Task: give the experimental result for Fe2O3 (γ, spinel type).
Answer: band gap 2.2 eV

Task: give the experimental result for Mn2SnS4(N2H4)2 (approximate).
Answer: band gap 2.2 eV

Task: give the experimental result for InN (P63mc, wurtzite, direct, single-particle gap, Γ7c-Γ9v, 298 K).
Answer: band gap 0.68 eV

Task: give the experimental result for CdTe (film, film grown at 300 C).
Answer: band gap 1.45 eV

Task: give the experimental result for In0.83Al0.17N (P63mc, film, wurtzite, zero-density gap, corrected for Burstein-Moss shift and renormalization, spectroscopic ellipsometry, 298 K).
Answer: band gap 1.14 eV

Task: give the experimental result for In2S3.
Answer: band gap 1.9 eV

Q: What band gap has been measured for MgO (direct)?
A: 7.8 eV.

Q: What band gap has been measured for CdS (film, n-type, polycrystalline)?
A: 2.3 eV.

Q: What band gap has been measured for SiC (hexagonal, 293 K)?
A: 3.0 eV.

Q: What band gap has been measured for GaN (P63mc, wurtzite, extrapolated to 0 K, 0 K)?
A: 3.51 eV.

Q: What band gap has been measured for Kr (solid)?
A: 11.61 eV.

Task: give the experimental result for NaCl.
Answer: band gap 9.0 eV

Q: What band gap has been measured for Li2BaSnSe4 (tetragonal)?
A: 2.18 eV.

Q: What band gap has been measured for SrCdSiS4 (orthorhombic)?
A: 3.61 eV.

Q: What band gap has been measured for HgTlS2 (conductivity)?
A: 1.28 eV.

Task: give the experimental result for SiC (indirect).
Answer: band gap 2.99 eV

Q: What band gap has been measured for SiC (6H, indirect; same value listed for 0 K and room temperature)?
A: 3.03 eV.

Task: give the experimental result for AgCl (indirect, 4.2 K).
Answer: band gap 3.3 eV

Q: What band gap has been measured for SnTe (Fm-3m, rocksalt, direct)?
A: 0.19 eV.

Q: What band gap has been measured for Ar (solid, exciton absorption spectrum)?
A: 14.17 eV.

Task: give the experimental result for ZnSnAs2 (sphalerite, approximate, high-temperature form, 298 K).
Answer: band gap 0.7 eV

Task: give the experimental result for SiC (P63mc, 6H, indirect, 298 K).
Answer: band gap 2.86 eV

Task: give the experimental result for Al0.28Ga0.72As (direct).
Answer: band gap 1.83 eV

Q: What band gap has been measured for K2Cu2GeS4 (monoclinic)?
A: 2.3 eV.

Task: give the experimental result for CaF2 (Fm-3m, fluorite).
Answer: band gap 11.8 eV

Task: give the experimental result for InSb (direct, 110 K).
Answer: band gap 0.22 eV

Task: give the experimental result for Bi2Te3.
Answer: band gap 0.19 eV

Task: give the experimental result for GaN (P63mc, film, wurtzite, direct, epitaxial on sapphire, photoreflectance).
Answer: band gap 3.4 eV

Q: What band gap has been measured for HgSb4S8 (livingstonite)?
A: 1.68 eV.

Task: give the experimental result for SnO2 (P42/mnm, rutile).
Answer: band gap 3.7 eV

Q: What band gap has been measured for GaSb (bulk, 300 K)?
A: 0.7 eV.

Q: What band gap has been measured for OsP4 (P21/c, powder, r, CdP4 type, thermal gap, twice the resistivity activation energy, resistivity vs temperature, 300 to 500 K)?
A: 0.4 eV.